Measured properties

[measured] Co (hcp): Young's modulus = 203 GPa
[measured] Cd (polycrystal): Young's modulus = 50.99 GPa
[measured] Hf0.44Zr0.44Ti0.12CoSb0.8Sn0.2 (polycrystal, half-Heusler): Young's modulus = 225 GPa
[measured] Ta (wire, 0.08 mm diameter): Young's modulus = 190 GPa
[measured] MgO (whisker): Young's modulus = 310.1 GPa
[measured] SiC (ceramic, liquid-phase-sintered): Young's modulus = 420 GPa
[measured] NaCl: Young's modulus = 34.83 GPa
[measured] Ag (polycrystal, 293 K): Young's modulus = 82.8 GPa
[measured] Sm: Young's modulus = 49.7 GPa
[measured] Cu (film, 20 nm thick film, from FEM inverse analysis): Young's modulus = 129 GPa
[measured] AlN (ceramic, hexagonal, approximate): Young's modulus = 350 GPa
[measured] AlN (ceramic, commercial ceramic): Young's modulus = 330 GPa
[measured] Mo (Im-3m, bcc): Young's modulus = 329 GPa
[measured] Cu (polycrystal, annealed, 99.9% pure): Young's modulus = 110 GPa
[measured] SiO2 (amorphous, fused silica, fiber or wire): Young's modulus = 68.9 GPa
[measured] Cu6Sn5 (polycrystal): Young's modulus = 124 GPa